Laboratory data

[measured] (NH4)2Zn(SO4)2(H2O)6 (P21/c): density = 1.931 g/cm³
[measured] AuAgTe4 (sylvanite): density = 8.1 g/cm³
[measured] Al2(PO4)F2(OH)(H2O)7 (Fddd, fluellite, natural, Pleystein): density = 2.139 g/cm³
[measured] La6CoGe2S14 (hexagonal, calculated from X-ray cell): density = 4.607 g/cm³